As measured, K2MgCl4 is found to have a heat of fusion of 37 kJ/mol.
As measured, Na (bcc) is found to have a heat of fusion of 2.6 kJ/mol.